Reported measurements

NbBr5 (monoclinic) | lab-measured | unit cell a = 19.2 Å, b = 18.6 Å, c = 6 Å
LaMnO3 (orthorhombic, setting with c longest) | lab-measured | unit cell a = 5.539 Å, b = 5.699 Å, c = 7.718 Å
U (Im-3m, γ, bcc, phase stable at 775-1130 C) | lab-measured | unit cell a = 3.524 Å
Pb4(Al3Cu)(Si4O12)(Si0.5S0.5O4)(OH)7Cl(H2O)3 (bobmeyerite) | lab-measured | unit cell a = 13.969 Å, b = 14.243 Å, c = 5.893 Å
GdBa2Cu3O7 (orthorhombic 123) | lab-measured | unit cell b = 3.894 Å
La0.9Sr0.1CoO3 (ceramic, rhombohedral perovskite (hexagonal axes), oxygen content nominal, 3-delta) | lab-measured | unit cell a = 5.451 Å, c = 13.129 Å
CdFe2O4 (Fd-3m, spinel, 293 K) | lab-measured | unit cell a = 8.73 Å
C (P63mc, hexagonal P6_3mc) | lab-measured | unit cell a = 2.47 Å
SiC (33R, hexagonal axes) | lab-measured | unit cell a = 3.073 Å, c = 82.94 Å
Fe3.4Zn0.6N (powder, γ', perovskite-like, mechanosynthesised, then thermally aged) | lab-measured | unit cell a = 3.799 Å
AgI (α) | lab-measured | unit cell a = 5.04 Å
Rb2LiLuCl6 (Fm-3m, elpasolite (cubic K2NaAlF6 type)) | lab-measured | unit cell a = 10.269 Å